Measured properties

## LiNO3
Experimental results
melting point: 258 °C

## CaFe2O4
Experimental results
melting point: 1216 °C